- BaSO4 (at 589 nm, baryte, least principal value): refractive index (experimental) 1.64
- ZnTe (film, at 1e+06 nm): refractive index (experimental) 3.15
- Fe(UO2)2(AsO4)2(H2O)8 (at 589 nm, metakahlerite, along c): refractive index (experimental) 1.608
- MgAl2O4 (Fd-3m, at 589 nm, spinel, average index): refractive index (experimental) 1.72
- GaSe (at 1547 nm): refractive index (experimental) 2.75
- SrF2 (at 589 nm, cubic): refractive index (experimental) 1.438
- ZnO (film, at 632 nm, c-axis textured sol-gel film, 298 K): refractive index (experimental) 1.95
- Mg1.75Fe5.25Si8O22F2 (at 589 nm, cummingtonite, monoclinic, least principal value): refractive index (experimental) 1.647
- MgAl2O4 (Fd-3m, at 589 nm, spinel, natural): refractive index (experimental) 1.72
- Sr (at 578 nm, in vacuum): refractive index (experimental) 0.61
- ZnS (at 500 nm, cubic -43m): refractive index (experimental) 2.42
- MgAl2O4 (Fd-3m, spinel, isotropic): refractive index (experimental) 1.718